ScCu is a metal (Eg = 0 eV). ScRh2 has a band gap of 0 eV. It is a metal.